{"formula": "Mg64Ni21Nd15 (amorphous)", "source": "measured", "Young's modulus [GPa]": 47.4}
{"formula": "KGd(WO4)2 (Yb-doped, along b)", "source": "measured", "Young's modulus [GPa]": 152.5}
{"formula": "Cu (Fm-3m, fcc, 293 K)", "source": "measured", "Young's modulus [GPa]": 110}
{"formula": "Si3N4 (P63/m, ceramic, β, material A, hardness 15.7 GPa)", "source": "measured", "Young's modulus [GPa]": 307}
{"formula": "Cu", "source": "measured", "Young's modulus [GPa]": 124.5}
{"formula": "Fe0.65Ni0.35", "source": "measured", "Young's modulus [GPa]": 145}
{"formula": "CsCl (polycrystal, cubic, polycrystalline average calculated from single-crystal elastic data, 293 K)", "source": "measured", "Young's modulus [GPa]": 25}
{"formula": "Cu (nominal value, 300 K)", "source": "measured", "Young's modulus [GPa]": 120}
{"formula": "Be (polycrystal, warm rolled)", "source": "measured", "Young's modulus [GPa]": 303}
{"formula": "Fe (α, along [111])", "source": "measured", "Young's modulus [GPa]": 284}
{"formula": "Pt (Fm-3m, fcc, annealed, 298 K)", "source": "measured", "Young's modulus [GPa]": 165}
{"formula": "Ca", "source": "measured", "Young's modulus [GPa]": 20}